Laboratory data

composition	linear thermal expansion coefficient (measured) [10⁻⁶/K]
PbS (Fm-3m, galena, 533 K)	20.8